Al2O3 (ceramic, 99.9% pure, translucent, 73 to 298 K) by measurement -> linear thermal expansion coefficient 3.4 10⁻⁶/K
GaN by measurement -> linear thermal expansion coefficient 4.3 10⁻⁶/K
HfO2 (monoclinic, along a, 301 to 535 K) by measurement -> linear thermal expansion coefficient 6.8 10⁻⁶/K
Al (standard conditions) by measurement -> linear thermal expansion coefficient 23 10⁻⁶/K
Ge (800 K) by measurement -> linear thermal expansion coefficient 7.2 10⁻⁶/K
Fe (293 to 1173 K) by measurement -> linear thermal expansion coefficient 15 10⁻⁶/K
NH4H2AsO4 (KH2PO4 type, along a, 293 K) by measurement -> linear thermal expansion coefficient 19 10⁻⁶/K
Ni (294 to 1033 K) by measurement -> linear thermal expansion coefficient 16 10⁻⁶/K
Ag (150 K) by measurement -> linear thermal expansion coefficient 17 10⁻⁶/K
BaSO4 (barite, along a, 298 K) by measurement -> linear thermal expansion coefficient 14 10⁻⁶/K
CoO (cubic, 685 K) by measurement -> linear thermal expansion coefficient 13 10⁻⁶/K